Values from experiment

HgS (F-43m, metacinnabar (β)) | experimental | gap (negative if inverted) -0.15 eV
HgTe (0 K) | experimental | gap (negative if inverted) -0.3 eV